Values from experiment

Measurements on GdMnB4 (Pbam, Curie-Weiss fit above 77 K) yield a Curie-Weiss temperature of 90 K.